formula, source, work function [eV]
"W (polycrystal, preferred literature value)", experimental, 4.55